Laboratory data

SiC (P63mc, (000-1) face, 4H, n-type, C face, with Ni, 300 K) was studied experimentally, and its Schottky barrier for electrons equals 1.9 eV. As measured, Al0.09Ga0.91N (film, Ni/Au contact, as-deposited, apparent barrier, ideality factor 2.35, with Ni) is found to have a Schottky barrier for electrons of 0.83 eV. As measured, GaAs ((110) face, UHV-cleaved, as-deposited, with Cr) is found to have a Schottky barrier for electrons of 0.66 eV. As measured, SiC (P63mc, 6H, n-type, linear fit in T, with Ni, 300 K) is found to have a Schottky barrier for electrons of 1.1 eV. SiC (P63mc, 4H, Si-face, hydrogen-terminated before metallization, with Au) was studied experimentally, and its Schottky barrier for electrons equals 1.9 eV. As measured, InSb (with Ag, 77 K) is found to have a Schottky barrier for electrons of 0.18 eV. Si ((100) face, n-type, with MoSi2) was studied experimentally, and its Schottky barrier for electrons equals 0.63 eV. As measured, SiO2 (amorphous, film, with Ni) is found to have a Schottky barrier for electrons of 3.7 eV. Si (n-type Si, electrochemically deposited polycrystalline metal, with Cd) was studied experimentally, and its Schottky barrier for electrons equals 0.78 eV. As measured, Si ((001) face, n-type, local value at one of two spots, on or beside a dislocation, with CoSi2) is found to have a Schottky barrier for electrons of 0.76 eV. SiC (P63mc, 4H, n-type, before anneal, Ti/Au/Pt/Ti multilayer contact, with Ti) was studied experimentally, and its Schottky barrier for electrons equals 1.2 eV. Si (n-type, with Au) was studied experimentally, and its Schottky barrier for electrons equals 0.74 eV. GaAs (n-type, after 250 C heat treatment in H2, ideality 1.01, with Au) was studied experimentally, and its Schottky barrier for electrons equals 0.82 eV. As measured, GaAs ((100) face, n-type, 22 A Te interlayer, with Al) is found to have a Schottky barrier for electrons of 0.52 eV. SiC (4H, n-type epitaxial drift layer, with Ni) was studied experimentally, and its Schottky barrier for electrons equals 1.7 eV. Si ((111) face, flat-band barrier, vacuum-cleaved surface, with Au) was studied experimentally, and its Schottky barrier for electrons equals 0.82 eV. GaAs (n-type, with Sb, 300 K) was studied experimentally, and its Schottky barrier for electrons equals 0.86 eV. InP ((110) face, in situ cleaved, n-type, with Ag) was studied experimentally, and its Schottky barrier for electrons equals 0.61 eV. As measured, GaN (Ni/Au contact, (NH4)2Sx-treated surface, with Ni) is found to have a Schottky barrier for electrons of 1.1 eV. ZnS (n-type; average where reported values spread, with Mg, 300 K) was studied experimentally, and its Schottky barrier for electrons equals 0.82 eV. As measured, Si (n-type Si, with TiSi2) is found to have a Schottky barrier for electrons of 0.55 eV. CdTe (n-type, chemically etched (Br in methanol) surface, approximate, with Fe) was studied experimentally, and its Schottky barrier for electrons equals 0.7 eV. SiO2 (amorphous, film, with Cu) was studied experimentally, and its Schottky barrier for electrons equals 3.8 eV. As measured, Al2O3 (film, 2.5 nm thermally grown AlOx tunnel barrier, with Ag, 77 K) is found to have a Schottky barrier for electrons of 2.7 eV.